Values from experiment

By experiment, one obtains for Tb2O3 (hexagonal) a unit cell of a = 3.83 Å, c = 6.12 Å.
By experiment, one obtains for KMgF3 (perovskite, cubic perovskite cell) a unit cell of a = 4.01 Å.
Measurements on Bi25FeO40 (powder, 10 h milled and sintered, in multiphase mixture) yield a unit cell of a = 10.14 Å.
Measurements on Ca2Mn3Si3O12(OH) (orientite) yield a unit cell of a = 9.04 Å, b = 19.14 Å, c = 6.08 Å.
Measurements on MnCoSi0.99Al0.01 (TiNiSi type, 298 K) yield a unit cell of a = 5.88 Å, b = 3.69 Å, c = 6.87 Å.
By experiment, one obtains for Nb3Bi (cubic) a unit cell of a = 5.32 Å.
By experiment, one obtains for SmFeTiO5 a unit cell of a = 7.5 Å, b = 8.69 Å, c = 5.83 Å.
By experiment, one obtains for KNCO (I4/mcm, F5_2 type) a unit cell of a = 6.08 Å, c = 7.04 Å.